Values from experiment

LiMg0.5Mn1.5O4 (spinel) was studied experimentally, and its Curie temperature equals 38 K.

NdCo4B (P6/mmm) was studied experimentally, and its Curie temperature equals 473 K.